| formula | density [g/cm³], lab-measured |
|---|---|
| TaBr5 (Pbam, orthorhombic) | 5.24 |
| Er | 9.09 |